Laboratory data

Os (at 0 K, calorimetric) | measured | Debye temperature 467 K
Ne (solid, from low-temperature specific heat, calorimetric) | measured | Debye temperature 75 K
Tc (calorimetric) | measured | Debye temperature 454 K
Sn (low-temperature limit T to 0, from elastic data, elastic) | measured | Debye temperature 201 K
Li0.9Mo6O17 (purple bronze, calorimetric) | measured | Debye temperature 365 K
Au (Fm-3m, fcc, 298 K) | measured | Debye temperature 170 K
Ba8Ge43 (clathrate) | measured | Debye temperature 299 K
LaFe4Sb12 (filled skutterudite, framework atoms (Fe, Sb) only, Debye model applied to room-temperature Uiso, diffraction, 298 K) | measured | Debye temperature 331 K
Mg0.4Fe1.6SiO4 (Pnma, olivine (α), mean over 350-700 K, from heat capacity, calorimetric, 350 to 700 K) | measured | Debye temperature 720 K
TiO2 (near 0 K, from T^3 law, calorimetric) | measured | Debye temperature 760 K
KCl (Fm-3m, NaCl structure, near 0 K, calorimetric, 0 K) | measured | Debye temperature 233 K
K (measured at about half the Debye temperature) | measured | Debye temperature 91 K
GaSb (F-43m, sphalerite, calorimetric, 80 K) | measured | Debye temperature 282 K
Sn (grey, Debye fit where cv is half the Dulong-Petit value, calorimetric) | measured | Debye temperature 260 K
Al (from room-temperature elastic constants, elastic, 298 K) | measured | Debye temperature 402 K
Al2O3 (R-3c, sapphire, approximate value) | measured | Debye temperature 1000 K